Ni | lab-measured | transverse speed of sound 3080 m/s
LiTaO3 (fast shear mode, along a) | lab-measured | transverse speed of sound 4210 m/s
LiAlSi2O6 (spodumene, isotropic Voigt-Reuss-Hill average from single-crystal elastic constants) | lab-measured | transverse speed of sound 4813 m/s
Ni (polycrystal, hard) | lab-measured | transverse speed of sound 3078 m/s
Co | lab-measured | transverse speed of sound 3000 m/s
Th | lab-measured | transverse speed of sound 1630 m/s
H2O (P63/mmc, ice Ih, 273.15 K) | lab-measured | transverse speed of sound 1951 m/s
SiO2 (quartz, shear horizontal, ST-cut, Z' propagating, along Z' in ST-cut plate) | lab-measured | transverse speed of sound 5050 m/s
TeO2 (amorphous, 298 K) | lab-measured | transverse speed of sound 2007 m/s
W (293 K) | lab-measured | transverse speed of sound 2887 m/s
TiSe2 (P-3m1, trigonal, along c) | lab-measured | transverse speed of sound 1660 m/s
Pb (approximate typical value, 298 K) | lab-measured | transverse speed of sound 700 m/s
Cd | lab-measured | transverse speed of sound 1690 m/s
Na (at 12 MHz) | lab-measured | transverse speed of sound 1620 m/s
Bi0.96Pb0.04CuSe0.925Te0.075O (polycrystal, sample density 8.52 g/cm3, 300 K) | lab-measured | transverse speed of sound 1950 m/s
LiNa5Mo9O30 (polarised along c, along b) | lab-measured | transverse speed of sound 1796 m/s